ZnAs2 by measurement -> melting point 771 °C
InCl3 by measurement -> melting point 585 °C
LuB6 (cubic, CsCl type) by measurement -> melting point 2170 °C
GaS (P63/mmc) by measurement -> melting point 965 °C
Na3Sb (P63/mmc, hexagonal) by measurement -> melting point 856 °C
GeAs (congruent) by measurement -> melting point 737 °C
Si4H10 by measurement -> melting point -94 °C
CaAl4O7 (monoclinic) by measurement -> melting point 1760 °C
ThC2 (α) by measurement -> melting point 2660 °C
Ge (cubic) by measurement -> melting point 937 °C
SiO2 by measurement -> melting point 1730 °C
WC (simple hexagonal) by measurement -> melting point 2780 °C